By experiment, one obtains for Sm2O3 (film, ALD film) a static permittivity of 10. By experiment, one obtains for Na0.97Ca0.03Al1.03Si2.97O8 (plagioclase, radio frequency, natural sample) a static permittivity of 5.58. By experiment, one obtains for KH2PO4 (tetragonal, constant stress, along c) a static permittivity of 21. By experiment, one obtains for S (Fddd, orthorhombic, principal axis I, least principal value) a static permittivity of 3.811. By experiment, one obtains for BeO (ceramic, 99% beryllia, at 10 GHz, 298 K) a static permittivity of 6.1. Measurements on LiBr (table mostly at 300 K) yield a static permittivity of 13.2. Measurements on CaTiO3 (at microwave frequency, approximate) yield a static permittivity of 160. By experiment, one obtains for Bi2O3 (film, reactively sputtered film) a static permittivity of 38. By experiment, one obtains for La(Zn0.5Ti0.5)O3 (ceramic, microwave frequency) a static permittivity of 34. By experiment, one obtains for Bi12TiO20 (unclamped) a static permittivity of 47. Measurements on LaF3 (hexagonal) yield a static permittivity of 13. Measurements on TiO2 (P42/mnm, rutile, at 100 kHz, in the basal plane, 298 K) yield a static permittivity of 85.8. By experiment, one obtains for LiNbO3 (unclamped, congruent, doped 1 mol% ZrO2, along c, 298 K) a static permittivity of 35. By experiment, one obtains for La3Nb0.5Ga5.5O14 (langasite type, along a, 298 K) a static permittivity of 20.7. By experiment, one obtains for Pr0.15Ce0.85O2 (ceramic, approximate, bulk high-frequency capacitance, slightly oxygen deficient) a static permittivity of 30. Measurements on SiO2 (amorphous, fused quartz, at 1 MHz, 298 K) yield a static permittivity of 4. Measurements on LiTaO3 (36° Y-cut substrate) yield a static permittivity of 47. Measurements on CaCO3 (aragonite, at about 100 Hz, along a) yield a static permittivity of 9.14. Measurements on NiSO4(H2O)6 (along c, 298 K) yield a static permittivity of 6.8. Measurements on Al2O3 (ceramic, at 1 MHz, 99.99 wt% pure) yield a static permittivity of 10.1. Measurements on KI (Fm-3m, NaCl structure, 75 K) yield a static permittivity of 4.79. Measurements on AgCl (at 100 MHz, 290 to 295 K) yield a static permittivity of 11.2. By experiment, one obtains for BaWO4 (ceramic, microwave frequency) a static permittivity of 8.1. Measurements on Al2SiO4F2 (topaz, along a) yield a static permittivity of 6.7.